Task: give the experimental result for Sb (low temperature limit).
Answer: Debye temperature 211 K

Q: What Debye temperature has been measured for VO1.990 (powder, insulating phase, evaluated at 150 K, calorimetric, 150 K)?
A: 1040 K.

Q: What Debye temperature has been measured for Sc?
A: 345 K.

Task: give the experimental result for K0.5Rb0.5Cl (Fm-3m, rock salt, Hill average from single-crystal constants, elastic, 300 K).
Answer: Debye temperature 191 K

Task: give the experimental result for InAs (F-43m, sphalerite, 0 K).
Answer: Debye temperature 262 K

Q: What Debye temperature has been measured for Fe (elastic)?
A: 484 K.

Task: give the experimental result for La2CuO4 (nominal oxygen content, calorimetric).
Answer: Debye temperature 460 K

Q: What Debye temperature has been measured for Tl?
A: 78 K.

Q: What Debye temperature has been measured for GaAs (300 K)?
A: 360 K.

Task: give the experimental result for GaAs (F-43m, zincblende, low-temperature limit, calorimetric).
Answer: Debye temperature 345 K

Task: give the experimental result for Nd (calorimetric, 293 K).
Answer: Debye temperature 145 K

Q: What Debye temperature has been measured for KCl (approximate)?
A: 230 K.

Task: give the experimental result for RbF (Fm-3m, NaCl structure, from room-temperature elastic constants, elastic, 298 K).
Answer: Debye temperature 212 K

Task: give the experimental result for Ti0.75Mo0.25 (Im-3m, bcc (β), calorimetric).
Answer: Debye temperature 320 K

Q: What Debye temperature has been measured for Ba8Au6.10Si39.90 (type-I clathrate, fit including Einstein modes, calorimetric)?
A: 326 K.

Q: What Debye temperature has been measured for HfNbTaTiV (bcc)?
A: 225 K.